formula & method & Debye temperature [K] \\
\hline
Bi6Cu2Se3.4Cl0.6O6 (polycrystal, elastic) & experiment & 210 \\
SrO (Fm-3m, rock salt, from very high temperature heat capacity, calorimetric) & experiment & 446 \\
GaP (300 K) & experiment & 495 \\
Li2Pd3B (P4332, cubic P4_332, calorimetric) & experiment & 221 \\
Nb3Au (Pm-3n, A15, calorimetric) & experiment & 280 \\
K (from specific heat at half the Dulong-Petit value, calorimetric) & experiment & 100 \\
MgO (determined at T near half the Debye temperature, calorimetric) & experiment & 800 \\
Sr (from heat capacity near T = half theta, calorimetric) & experiment & 170 \\
KCl (from heat capacity near T = half theta, calorimetric) & experiment & 230 \\
MoC0.64 (η-MoC1-x, hexagonal, calorimetric) & experiment & 536 \\
GaAs (F-43m, zincblende, calorimetric, 273.2 K) & experiment & 362 \\
HgSe (F-43m, zinc blende, extrapolated to 0 K, calorimetric, 0 K) & experiment & 142 \\
Nb0.2Re0.8 (I-43m, α-Mn type, 0 K) & experiment & 316 \\
Al (from room-temperature elastic constants, elastic, 298 K) & experiment & 394 \\
Pd (bulk value) & experiment & 273 \\
FeS2 (Pa-3, pyrite, Debye fit to specific heat over the temperature range, calorimetric, 22 to 57 K) & experiment & 645 \\
TiC (per gram-atom basis, average or preferred value, elastic) & experiment & 940 \\
Se (hexagonal, 300 K) & experiment & 145 \\
Li2Pd3B (calorimetric) & experiment & 202 \\
Pd (from about half the Debye temperature up to it, calorimetric) & experiment & 300 \\
CaF2 (from room-temperature elastic constants, elastic, 298 K) & experiment & 499 \\
Na0.18Ca0.82Al1.82Si2.18O8 (anorthite, elastic) & experiment & 530 \\
CaF2 (Fm-3m, fluorite, elastic) & experiment & 519.4 \\
K (zero-temperature value, extrapolated from 4 K, elastic) & experiment & 90.52 \\
KI (Fm-3m, rock salt, elastic) & experiment & 125.4 \\
La1.85Sr0.15CuO4 (calorimetric) & experiment & 439 \\
Pb0.71Sn0.29Te (Fm-3m, NaCl structure, from room-temperature elastic constants, elastic) & experiment & 164.7 \\
K (from low-temperature heat capacity, calorimetric) & experiment & 91 \\
Al (RRR 30000, Bloch-Gruneisen fit, resistivity) & experiment & 408 \\
Xe (solid, low-temperature value) & experiment & 64 \\
Pb (calorimetric, 300 K) & experiment & 93 \\
Al (elastic) & experiment & 438 \\